Laboratory data

Experiments find that CrBr2 has a melting point of 840 °C.
Experiments find that Co2Ge (congruent) has a melting point of 1200 °C.
Experiments find that B5H9 has a melting point of -46.9 °C.
Experiments find that Au2AlTi (incongruent (peritectic)) has a melting point of 1000 °C.